Reported measurements

composition	unit cell (experimental)
Ba10(VO4)6Cl2 (apatite)	a = 10.55 Å, c = 7.75 Å
Pu (polycrystal, δ, fcc, 693 K)	a = 4.631 Å
SnBi12S18I2 (hexagonal)	a = 15.648 Å
Ca9Mg(PO4)6(PO3OH) (whitlockite, hexagonal axes)	a = 10.32 Å, c = 36.9 Å
Th3Bi4 (I-43d, D7_3 (Th3P4 type))	a = 9.562 Å
Sm6MnGe2S14 (hexagonal)	c = 5.75 Å
FeNi2S4 (Fd-3m, violarite, spinel type)	a = 9.53 Å
Sc2TiO5	a = 3.843 Å, b = 10.105 Å
AgGaTe2 (I-42d, chalcopyrite, 300 K)	a = 6.3 Å
MnF2 (high-temperature orthorhombic)	a = 4.96 Å, b = 5.8 Å, c = 5.359 Å
InSbSe3 (α, orthorhombic)	a = 9.45 Å
Sr4Ho6Si6O24(OH)2 (apatite, hydrothermally synthesized)	a = 9.42 Å, c = 6.91 Å
Ba(Co0.33Nb0.67)O3 (perovskite)	a = 4.09 Å
Rh2As (β, Co2P type (C23))	c = 7.352 Å
Bi2Sr2CaCu2O8 (film, 2212, from the (002) reflection only, oxygen content not determined, film annealed at 770 C)	c = 30.6 Å
ZrO2 (Fm-3m, cubic fluorite)	a = 5.14 Å
InPS4 (tetragonal)	a = 5.6 Å
PrNi4BH0.2 (298 K)	a = 5.083 Å, c = 6.96 Å
YSi2 (GdSi2 type, orthorhombic)	a = 4.052 Å, b = 3.954 Å, c = 13.36 Å
RbCa2Fe4As4F2 (I4/mmm, 12442 type)	a = 3.872 Å, c = 31.667 Å
YbPdCu4 (F-43m, AuBe5 type)	a = 7.04 Å
FeB (orthorhombic)	a = 5.506 Å, b = 2.952 Å, c = 4.061 Å
NbC0.77 (Fm-3m, NaCl type)	a = 4.432 Å
TiN0.63 (Fm-3m, film, rock salt, out-of-plane, biaxially textured on MgO/Hastelloy, N/Ti normalized to a TiN-target film, along c)	a = 4.242 Å
YBa1.5Sr0.5Cu3O7 (nominal composition)	c = 11.665 Å
Na3NbO4 (orthorhombic)	a = 13.806 Å, b = 13.411 Å, c = 9.579 Å
Mn0.96Ti0.03S (α, solubility limit at 1150 C, cation vacancies)	a = 5.209 Å
ZnLu2S4 (Er2MnS4 type)	a = 7.658 Å, b = 13.183 Å, c = 6.246 Å
Pb0.99Ca0.006Nb1.98Ti0.01O5.986 (ceramic, orthorhombic tungsten bronze, doped with 0.2 wt% CeO2)	a = 17.709 Å, b = 17.888 Å, c = 3.867 Å
EuF2 (Fm-3m, CaF2 type)	a = 5.84 Å
ZnP2 (β, monoclinic, 300 K)	a = 8.85 Å, b = 7.29 Å, c = 7.56 Å
CaCO3 (vaterite)	a = 4.13 Å, c = 8.48 Å